[experimental] W (fitted where Cv is about half the Dulong-Petit value, calorimetric): Debye temperature = 310 K